Measured properties

compound, source, heat capacity [J/(mol K)]
"Fe2TiO5 (pseudobrookite, 298 K)", lab-measured, 164.3
"Fe3O4 (magnetite, mean over the range, 273 to 373 K)", lab-measured, 151
"Cu2Mg (mean over 17-100 C, 290 to 373 K)", lab-measured, 73.41
K2SeO4 (298.15 K), lab-measured, 142.64
GdCl3(H2O)6 (298.15 K), lab-measured, 354.1
"CaSO4(H2O)2 (gypsum, 293 K)", lab-measured, 187.4
"ZnS (F-43m, sphalerite, 298 K)", lab-measured, 45.756
"Au2O3 (Fdd2, 298 K)", lab-measured, 114
"Y (α, 300 K)", lab-measured, 26.7
Ag (room temperature or 0-100 C mean), lab-measured, 25.2
Tl (solid), lab-measured, 26.6
Ru (298.15 K), lab-measured, 24.05
Na, lab-measured, 28.51
KCN (298 K), lab-measured, 66.27
ZrCl4 (283 K), lab-measured, 120
"CaMgSiO4 (Pnma, monticellite, 298 K)", lab-measured, 123
"ZnSO4(H2O)7 (P212121, goslarite, 298 K)", lab-measured, 379.2
"GaAs (F-43m, zincblende, 300 K)", lab-measured, 46
"NbC (Fm-3m, ceramic, NaCl type, 293 K)", lab-measured, 37.35
Ru (293 K), lab-measured, 24.6
CaSO4(H2O)2 (289 to 319 K), lab-measured, 186.6
"As (grey, 298 K)", lab-measured, 24.7
"P (white, 298 K)", lab-measured, 24
"TiO2 (anatase, 298 K)", lab-measured, 55.183
ZnS, lab-measured, 48
PbO2 (297 K), lab-measured, 64.8
Ta (300 K), lab-measured, 25.31
Ca (293 K), lab-measured, 26.1
"Mg (hexagonal, mean over 0-100 C, 273 to 373 K)", lab-measured, 24
Ca3N2 (298 K), lab-measured, 113
"MnO (Fm-3m, rock salt, 298 K)", lab-measured, 44.84
Ti, lab-measured, 24.8